formula, source, diffusion prefactor D0 [cm²/s]
"Pu (ε, for Pu, 800 to 900 K)", measured, 0.027
"Ba (for H, 473 to 893 K)", measured, 0.004
"GaAs (for Cu, 723 to 1023 K)", measured, 0.06
"ZrSiO4 (I41/amd, zircon, 4He, various natural zircons, for He)", measured, 0.46
"Cu2O (for Ag, 1073 to 1273 K)", measured, 0.0056
"Fe0.839Cr0.161 (for Fe, 998 to 1050 K)", measured, 0.27
"Si (interstitial, for K)", measured, 0.001
"Ti (polycrystal, β, low-energy term of two-exponential fit, for P, 1218 to 1873 K)", measured, 0.00362
"Ni33.3Zr66.7 (amorphous, for Pb)", measured, 8e+08
"Ti (polycrystal, β, high-energy term of two-exponential fit, for Co, 1183 to 1923 K)", measured, 16
"SiO2 (amorphous, for D2, 673 to 1173 K)", measured, 0.000501
"GaAs (F-43m, zincblende, for Sn)", measured, 0.038